Measured properties

SbSBr (orthorhombic, paraelectric, Pnam setting) by measurement -> unit cell a = 8.212 Å, b = 9.72 Å, c = 3.963 Å
Np (α, 298 K) by measurement -> unit cell a = 6.663 Å, b = 4.723 Å, c = 4.887 Å
Cu2GeSe3 (orthorhombic) by measurement -> unit cell a = 11.859 Å, b = 3.951 Å, c = 5.488 Å
SrO2(H2O)8 (tetragonal) by measurement -> unit cell a = 6.34 Å, c = 11.188 Å